Some typical values of the band gap are 2.0 eV for HgIn₂S₄ and 1.6 eV for Pb₉As₄S₁₅.